Values from experiment

## Na2SO4(NH4)2SO4(H2O) (298 K)
Measured results
formation enthalpy: -691.5 kcal/mol

## HIO3 (from solid iodine and gaseous elements)
Measured results
formation enthalpy: -57.96 kcal/mol

## (NH4)2PtCl4 (298 K)
Measured results
formation enthalpy: -195.3 kcal/mol

## ScBr3 (298 K)
Measured results
formation enthalpy: -170 kcal/mol